Measured properties

Task: give the experimental result for PbNb2O6 (ceramic, orthorhombic, quenched, about 80% dense, on heating).
Answer: ferroelectric Curie temperature 573 °C

Q: What ferroelectric Curie temperature has been measured for La1.9Bi0.1Ti2O7 (ceramic, perovskite-layered, textured, spark plasma sintered)?
A: 1400 °C.

Q: What ferroelectric Curie temperature has been measured for PbTiO3 (tetragonal-cubic transition)?
A: 490 °C.

Task: give the experimental result for LiNbO3 (congruent composition, Li:Nb 48.5:51.5).
Answer: ferroelectric Curie temperature 1140 °C

Q: What ferroelectric Curie temperature has been measured for PbNb2O6 (ceramic, orthorhombic, 81% dense)?
A: 517 °C.

Task: give the experimental result for Ba0.7Sr0.3TiO3 (bulk specimen).
Answer: ferroelectric Curie temperature 35 °C

Q: What ferroelectric Curie temperature has been measured for Bi0.675Pb0.325Fe0.675Ti0.325O3 (ceramic, perovskite, rhombohedral and tetragonal phases coexist)?
A: 600 °C.

Q: What ferroelectric Curie temperature has been measured for BaTiO3 (ceramic, 1.0 wt% Yb additive)?
A: 128 °C.